| composition | unit cell, measured |
|---|---|
| Pd3P (Fe3C type, Pd-rich limit) | a = 5.645 Å, b = 7.558 Å, c = 5.071 Å |
| Tl2PbFe(NO2)6 (J2_1 or related cubic structure) | a = 10.41 Å |
| Li3VF6 (β (β-Li3VF6 type)) | a = 14.405 Å, b = 8.688 Å, c = 10.082 Å |
| VO2 (P42/nmc, powder, VO2(A)) | a = 8.434 Å, c = 7.678 Å |
| Tm3Co11B4 (P6/mmm, Ce3Co11B4 type, 298 K) | a = 5.004 Å |
| Th2Se5 (P42/nmc, tetragonal) | c = 10.764 Å |
| Cs6P6O18 (cubic) | a = 25.16 Å |
| Li2SiO3 (orthorhombic) | a = 5.43 Å, b = 4.66 Å, c = 9.41 Å |
| Mg3Ce (Fm-3m, BiF3 type) | a = 7.46 Å |
| CaLi0.5Re0.5O3 (perovskite, pseudocubic subcell, cube root of volume per formula unit) | a = 3.915 Å |
| AgMnF3 (Pm-3m, cubic perovskite) | a = 4.03 Å |
| Ti0.815W0.185B2 (ceramic, composition by EDX, 298 K) | a = 3.035 Å, c = 3.212 Å |
| KHCO3 (kalicinite) | a = 15.172 Å, b = 5.628 Å, c = 3.711 Å |
| PrY3S6 (monoclinic, unique axis c (gamma angle given)) | a = 11.01 Å, b = 11.3 Å, c = 4 Å |
| InN (P63mc, wurtzite, along a) | a = 3.55 Å |
| ZnAsO3(OH)(H2O) (koritnigite) | a = 7.948 Å, b = 15.829 Å, c = 6.668 Å |